Experimental results

MgO (bulk) was studied experimentally, and its unit cell equals a = 4.213 Å.
PbBi4S7 (orthorhombic, orthorhombic type with b = 6002 pm) was studied experimentally, and its unit cell equals a = 13.343 Å, b = 60.022 Å, c = 4.033 Å.
As measured, Mn3Li2ZnO8 (ordered spinel) is found to have a unit cell of a = 8.193 Å.
As measured, KCa2Na3Nb6O19 is found to have a unit cell of a = 3.869 Å, b = 3.883 Å, c = 52.8 Å.